Laboratory data

## SiO2 (quartz, magnitude, longitudinal effect, along a)
Lab-measured results
piezoelectric coefficient d11: 2.3 pC/N

## SiO2 (quartz, right-handed quartz, class 32)
Lab-measured results
piezoelectric coefficient d11: -2.3 pC/N

## SiO2 (quartz, right-handed quartz)
Lab-measured results
piezoelectric coefficient d11: 2.3 pC/N

## SiO2 (quartz, sign positive for left-handed, negative for right-handed)
Lab-measured results
piezoelectric coefficient d11: 2.3 pC/N

## GaPO4 (low-quartz type)
Lab-measured results
piezoelectric coefficient d11: 4.5 pC/N